Laboratory data

Experiments find that GaP (n-type, cyclotron mass, B along [110]) has an electron mass of 0.334 m_e.
Experiments find that Sn (α) has an electron mass of 0.024 m_e.